According to lab measurements, Fe2O3 (R-3c, hematite) has a Néel temperature of 696 °C. According to lab measurements, FeS (troilite, approximate) has a Néel temperature of 305 °C. According to lab measurements, Fe2O3 (R-3c, α, hematite, weak parasitic ferromagnetism) has a Néel temperature of 675 °C. In the laboratory, MnTe shows a Néel temperature of 34 °C. In the laboratory, FeOOH (goethite (α), approximate) shows a Néel temperature of 110 °C. In the laboratory, Fe2O3 (α (haematite)) shows a Néel temperature of 675 °C.